Laboratory data

## Nb0.8Ti0.2 (interdiffusion, from smoothed plot against composition, for Nb, 1273 to 1863 K)
Experimental results
diffusion prefactor D0: 0.0025 cm²/s

## Fe (Fm-3m, austenite (fcc), Fe-C alloy, 0.2% C, for C, 1123 to 1573 K)
Experimental results
diffusion prefactor D0: 0.365 cm²/s

## SiC (from vapor phase, for Ga)
Experimental results
diffusion prefactor D0: 0.17 cm²/s

## SiO2 (amorphous, molecular hydrogen in fused silica, for H2)
Experimental results
diffusion prefactor D0: 0.000565 cm²/s

## Ag (for Pd, 1009 to 1212 K)
Experimental results
diffusion prefactor D0: 9.56 cm²/s

## Si (interstitial impurity, for Fe)
Experimental results
diffusion prefactor D0: 0.0062 cm²/s

## Ti (Im-3m, β (bcc), low-temperature term of two-exponential fit, for Ti)
Experimental results
diffusion prefactor D0: 0.000358 cm²/s

## U (γ, for U, 1073 to 1343 K)
Experimental results
diffusion prefactor D0: 0.0017 cm²/s